Reported measurements

compound	longitudinal speed of sound (measured) [km/s]
In2Te3	2.56
Fe3Al2(SiO4)3 (Ia-3d, almandine garnet)	8.51
Gd (293 K)	2.927
Mg2SiO4 (Pnma, olivine)	8.534
Ag (isotropic material)	3.7
MgMnGeO4 (Pnma, polycrystal, olivine structure, bulk density 4.35 g/cm3)	6.65
GeO2 (P42/mnm, polycrystal, rutile)	7.9
FeS2 (Pa-3, pyrite)	8.1
YB66 (Fm-3c, 300 K)	11.8
CdS (hexagonal, along c, 293 K)	4.414
Cu2GeSe3 (polycrystal, high-temperature cubic)	4.02
CsCl (Pm-3m, CsCl type, Hill average from single-crystal constants, 298 K)	2.809
CaCO3 (R-3c, calcite)	6.64
CaMgSi2O6 (diopside, quasi-longitudinal, along [101])	6.94
Sr0.75Ba0.25Nb2O6 (along [001])	5.5
AgBr (along [111], 293 K)	2.79
SnTe (298 K)	3.23
Ca3Al2(SiO4)3 (Ia-3d, grossular garnet, isotropic average from elastic moduli, 600 K)	9.18
Na2Al2Si3O10(H2O)2 (natrolite, quasi-longitudinal, along [110])	6.46
Cu	4.82
Mg0.9Fe0.1SiO3 (bronzite)	7.64
CaMgSi2O6 (polycrystal, clinopyroxene)	8.06
Na2Al2Si3O10(H2O)2 (natrolite, along [010])	5.35
SiO2 (quartz, mean value for mineral)	6.03
Ni (polycrystal)	5.732
Na (293 K)	3.03
SiO2 (quartz, isotropic polycrystalline average)	6.04
SiC (approximate)	13.06
SiO2 (quartz)	6.04
Be	12.5
NaCl (halite, isotropic polycrystalline average)	4.55
Al0.8Cr1.2O3 (R-3c, polycrystal, α-corundum structure)	9.33